Laboratory data

## Cu0.381Ni0.619 (composition converted from weight %, 293.15 K)
Experimental results
thermal conductivity: 22.1 W/(m K)

## SiO2 (amorphous, nominal value, 300 K)
Experimental results
thermal conductivity: 1 W/(m K)

## Gd2SiO5 (P21/c, monoclinic P)
Experimental results
thermal conductivity: 3 W/(m K)

## (La0.7Gd0.3)2Ce2O7 (1073 K)
Experimental results
thermal conductivity: 1.55 W/(m K)

## BiCuSeO (polycrystal, 773 K)
Experimental results
thermal conductivity: 0.5 W/(m K)

## SiC (4H, 300 K)
Experimental results
thermal conductivity: 420 W/(m K)

## InP (2e+16 carriers per cm³, n-type, carriers at 77 K, 80 K)
Experimental results
thermal conductivity: 470 W/(m K)

## SiC (mirror-blank material, density 3.13 g/cm3)
Experimental results
thermal conductivity: 141 W/(m K)

## Li (high purity, 100 K)
Experimental results
thermal conductivity: 100 W/(m K)

## ZrC (ceramic, 1073 K)
Experimental results
thermal conductivity: 34.7 W/(m K)

## Si (77 K)
Experimental results
thermal conductivity: 1500 W/(m K)

## Mg2Al4Si5O18 (ceramic, cordierite, commercial sintered ceramic, 298 K)
Experimental results
thermal conductivity: 3.5 W/(m K)

## Al (700 K)
Experimental results
thermal conductivity: 242 W/(m K)

## Al2O3 (R-3c, ceramic, α, 99.5% purity commercial ceramic)
Experimental results
thermal conductivity: 35 W/(m K)

## Au (673 K)
Experimental results
thermal conductivity: 293 W/(m K)

## Ca0.97Bi0.03MnO3 (ceramic, perovskite, 973 K)
Experimental results
thermal conductivity: 1.4 W/(m K)

## Ce (100 K)
Experimental results
thermal conductivity: 6 W/(m K)

## Al2O3 (ceramic, 99.5% pure, 3.89 g/cm3, 373 K)
Experimental results
thermal conductivity: 25.5 W/(m K)

## Si3N4 (ceramic, β, textured tape-cast, z direction of sheet, 5 mass% Y2O3 additive, annealed 2773 K, along z)
Experimental results
thermal conductivity: 52 W/(m K)

## Pb0.995Sn0.005Te0.847Se0.15I0.003 (Fm-3m, 2.1e+19 carriers per cm³, rock-salt, lattice part, n-type, iodine-doped, 298 K)
Experimental results
thermal conductivity: 1.17 W/(m K)

## B (polycrystal, 80 K)
Experimental results
thermal conductivity: 260 W/(m K)

## Na0.89Ca0.11Al1.11Si2.89O8 (powder, oligoclase, bulk mineral average, from water-saturated powder)
Experimental results
thermal conductivity: 1.97 W/(m K)

## Re (600 K)
Experimental results
thermal conductivity: 44.2 W/(m K)

## ZrB2 (ceramic, hot pressed, grain size 5.5 um, corrected to full density, 2273 K)
Experimental results
thermal conductivity: 66 W/(m K)

## TiO2 (rutile, along a, 298 K)
Experimental results
thermal conductivity: 5.52 W/(m K)

## Li (300 K)
Experimental results
thermal conductivity: 85 W/(m K)

## Rh (77 K)
Experimental results
thermal conductivity: 250 W/(m K)

## HgCl2 (polycrystal, pressed at 8000 atm, 83 K)
Experimental results
thermal conductivity: 1.7 W/(m K)

## K (100 K)
Experimental results
thermal conductivity: 107 W/(m K)

## H2O (P63/mmc, ice Ih)
Experimental results
thermal conductivity: 2.1 W/(m K)

## CaO (nonporous, 1273 K)
Experimental results
thermal conductivity: 7.79 W/(m K)

## BeO (400 K)
Experimental results
thermal conductivity: 198 W/(m K)